composition, source, superconducting temperature [K]
HgBa2Ca2Cu3O8 (oxygen excess delta), measured, 131
"Nb3Sn (Pm-3n, A15, approximate, wire made by tin infiltration of sintered Nb)", measured, 18
DyBa2Cu3O7, measured, 93
"Hg0.8Nb0.2Ba2CuO4.3 (1201, midpoint, as synthesised)", measured, 78
"La0.8Th0.2C1.4 (I-43d, Pu2C3 type, carbon content 1.4±0.1; high-pressure synthesis)", measured, 14.1
"YBa2Cu3O7 (orthorhombic, oxygen content approximately 7)", measured, 90
"Tl2Ba2Ca2Cu3O10 (Tl-2223, diamagnetic onset, in 0.5 G field along c)", measured, 118
"MgB2 (P6/mmm, film, epitaxial film thicker than 300 nm)", measured, 41.8
V3Ga (A15), measured, 14.5
PdSb2, measured, 1.25
"Er1.2Mo6S8 (R-3, Chevrel)", measured, 2
LaPt4Ge12 (filled skutterudite), measured, 8.23
"Tl2Ba2Ca2Cu3O10 (I4/mmm, approximate)", measured, 125
Nb3Si (L1_2), measured, 1.5
"Nb (film, 9 nm thick film on sapphire)", measured, 6.1
"TlBa2CaCu2O7 (Tl-1212, oxygen content nominal)", measured, 109